Values from experiment

| formula | shear modulus [GPa], experimental |
|---|---|
| Li (Im-3m, bcc, 298 K) | 4.24 |
| CdS (polycrystal, hexagonal, polycrystal average from single-crystal data, 293 K) | 15 |
| Pt (wire, 373 K) | 57.7 |
| FeBO3 (trigonal, Hill average from measured single-crystal stiffnesses, 298 K) | 115.1 |